Laboratory data

composition & method & unit cell \\
\hline
USn3 (Pm-3m, AuCu3 type, given as U-U distance) & experiment & a = 4.63 Å \\
AgAlSe2 (I-42d, chalcopyrite) & experiment & a = 5.95 Å, c = 10.75 Å \\
Cr3C2 (orthorhombic) & experiment & a = 2.83 Å, b = 5.53 Å, c = 11.48 Å \\
CaTe (cubic) & experiment & a = 6.36 Å \\